According to lab measurements, Ga2O3 (monoclinic) has a band gap of 4.2 eV.
According to lab measurements, CuInSe2 (I-42d, chalcopyrite, direct, approximate value) has a band gap of 1.0 eV.
According to lab measurements, CdS (zincblende, 4 K) has a band gap of 2.55 eV.
According to lab measurements, Si (lightly doped, 300 K) has a band gap of 1.1 eV.